Task: give the experimental result for Na0.45Bi0.475K0.025Ba0.05TiO3 (ceramic, poled, BaTiO3 added as nanowires, 298 K).
Answer: piezoelectric coefficient d33 172 pC/N

Task: give the experimental result for Pb(In0.5Nb0.5)0.24(Mg0.3333Nb0.6667)0.49Ti0.27O3 (perovskite, 3m, single-domain, [111]-poled, 298 K).
Answer: piezoelectric coefficient d33 75 pC/N

Q: What piezoelectric coefficient d33 has been measured for Pb(Mg0.2167Nb0.4333Ti0.35)O3 (morphotropic phase boundary composition, 298 K)?
A: 1000 pC/N.

Task: give the experimental result for Pb0.94La0.06Zr0.65Ti0.35O3 (film, effective, substrate-clamped 2 um film, converse effect, unipolar strain-field slope, nominal composition, 298 K).
Answer: piezoelectric coefficient d33 110.1 pC/N

Q: What piezoelectric coefficient d33 has been measured for Ba0.85Ca0.15Ti0.95Zr0.05O3 (ceramic, O-T phase boundary)?
A: 458 pC/N.

Q: What piezoelectric coefficient d33 has been measured for (K0.5Na0.5NbO3)0.95(SrTiO3)0.05 (ceramic)?
A: 195 pC/N.

Q: What piezoelectric coefficient d33 has been measured for (Bi0.98Na0.755K0.15Li0.075)0.5Ba0.02TiO3?
A: 205 pC/N.

Task: give the experimental result for Pb(Zn0.3333Nb0.6667)0.92Ti0.08O3 (perovskite, effective coefficient along cut direction, along [001]).
Answer: piezoelectric coefficient d33 2070 pC/N

Task: give the experimental result for Ba0.85Ca0.15Zr0.1Ti0.9O3 (ceramic, approximate).
Answer: piezoelectric coefficient d33 630 pC/N

Q: What piezoelectric coefficient d33 has been measured for Ba0.917Ca0.083TiO3 (ceramic, poled; 95 wt% BaTiO3, 5 wt% CaTiO3, 298 K)?
A: 149 pC/N.

Q: What piezoelectric coefficient d33 has been measured for K0.5Na0.5NbO3 (ceramic, approximate, composition near x = 0.5)?
A: 170 pC/N.

Q: What piezoelectric coefficient d33 has been measured for (BiFeO3)0.71(BaTiO3)0.29 (ceramic, with 1.2% MnO2 added)?
A: 169 pC/N.

Q: What piezoelectric coefficient d33 has been measured for LiGaO2 (orthorhombic 2mm)?
A: 7.7 pC/N.

Task: give the experimental result for Bi2.75Nd0.25Ti1.5W0.5O9 (ceramic, Aurivillius, orthorhombic A21am).
Answer: piezoelectric coefficient d33 10 pC/N

Q: What piezoelectric coefficient d33 has been measured for (Pb(Mg0.3333Nb0.6667)O3)0.65(PbTiO3)0.35 (ceramic, randomly oriented ceramic)?
A: 700 pC/N.

Task: give the experimental result for PbNb2O6 (ceramic, commercial piezoelectric ceramic, approximate).
Answer: piezoelectric coefficient d33 85 pC/N

Q: What piezoelectric coefficient d33 has been measured for CaBi4Ti4O15?
A: 7 pC/N.

Task: give the experimental result for BaTiO3 ([111]-poled, engineered domains, neutral walls, domain size 6 um, along [111]).
Answer: piezoelectric coefficient d33 331 pC/N

Task: give the experimental result for (PbZn0.3333Nb0.6667O3)0.92(PbTiO3)0.08 (rhombohedral, along [111]).
Answer: piezoelectric coefficient d33 84 pC/N

Q: What piezoelectric coefficient d33 has been measured for Na0.48125Bi0.51875Zn0.01875Ti0.98125O3 (ceramic)?
A: 92 pC/N.

Task: give the experimental result for Pb(Zn0.33333Nb0.66667)0.955Ti0.045O3 (298 K).
Answer: piezoelectric coefficient d33 2000 pC/N

Task: give the experimental result for BaTiO3 (ceramic).
Answer: piezoelectric coefficient d33 200 pC/N

Q: What piezoelectric coefficient d33 has been measured for Pb0.91La0.09Zr0.65Ti0.35O3 (film, effective, substrate-clamped 2 um film, converse effect, unipolar strain-field slope, nominal composition, 298 K)?
A: 94.9 pC/N.

Q: What piezoelectric coefficient d33 has been measured for GaN (film, effective, converse effect, MBE film)?
A: 3.1 pC/N.

Q: What piezoelectric coefficient d33 has been measured for Pb0.98Bi0.02Zr0.51Ti0.48Zn0.01O3 (ceramic, perovskite, doped with 0.5 at% Co, sintered at 950 C)?
A: 270 pC/N.

Task: give the experimental result for PbZn0.3067Nb0.6133Ti0.08O3 (rhombohedral, engineered multidomain crystal poled along [001], along [001]).
Answer: piezoelectric coefficient d33 2500 pC/N

Q: What piezoelectric coefficient d33 has been measured for Ba0.85Ca0.15Zr0.1Ti0.9O3 (ceramic)?
A: 650 pC/N.

Q: What piezoelectric coefficient d33 has been measured for Bi0.7Ba0.3Fe0.65Ti0.325Zn0.025O3 (ceramic, doped with 1 mol% MnO2)?
A: 139 pC/N.

Q: What piezoelectric coefficient d33 has been measured for Pb(Mg0.3333Nb0.6667)0.67Ti0.33O3 ([001]-poled, multidomain, effective 4mm symmetry, 298 K)?
A: 2820 pC/N.

Q: What piezoelectric coefficient d33 has been measured for Ba0.85Ca0.15Ti0.9Zr0.1O3 (ceramic, rhombohedral-orthorhombic-tetragonal phase boundary, 298 K)?
A: 572 pC/N.

Q: What piezoelectric coefficient d33 has been measured for Bi3.93Ti2.9W0.1O12 (ceramic, MnO2 added, before 500 °C exposure, 298 K)?
A: 17 pC/N.

Q: What piezoelectric coefficient d33 has been measured for K0.5Na0.5NbO3 (ceramic, spark-plasma sintered)?
A: 145 pC/N.